Reported measurements

Researchers measured Na2Ni3(OH)2(PO4)2 (C2/m, powder, monoclinic) and found that its magnetic order is antiferromagnetic.
Researchers measured UPdGa5 (P4/mmm, HoCoGa5 type) and found that its magnetic order is antiferromagnetic.
Researchers measured Fe2O3 (powder, ε) and found that its magnetic order is ferrimagnetic.
When NaCoF3 (perovskite, G-type, canted at low temperature) is measured, the magnetic order is antiferromagnetic.
When U2N3 (β) is measured, the magnetic order is ferromagnetic.
When MnZn3 (α') is measured, the magnetic order is antiferromagnetic.
When URhSn (P-62m, ZrNiAl type) is measured, the magnetic order is ferromagnetic.
Researchers measured LaFeO3 (perovskite, canted moments, weak ferromagnetism) and found that its magnetic order is antiferromagnetic.
Researchers measured Tm (below 25 K) and found that its magnetic order is ferrimagnetic.
When Pr0.89Fe4Sb12 (filled skutterudite, collinear model, Pr and Fe moments antiparallel, 1 K) is measured, the magnetic order is ferrimagnetic.
When LiMn2O4 (spinel, geometrically frustrated) is measured, the magnetic order is antiferromagnetic.
Researchers measured TiFe0.7Co0.3 and found that its magnetic order is ferromagnetic.
Researchers measured Bi0.98La0.02Fe0.99Ti0.01O3 (perovskite, 298 K) and found that its magnetic order is antiferromagnetic.
Researchers measured Mn1.9Cr0.1Sb (265 K) and found that its magnetic order is antiferromagnetic.
Researchers measured CrSBr (interlayer antiferromagnetic ordering of layers) and found that its magnetic order is antiferromagnetic.
When Cs0.8Fe1.6Se2 (245-type, Fe-vacancy-ordered ThCr2Si2 type) is measured, the magnetic order is antiferromagnetic.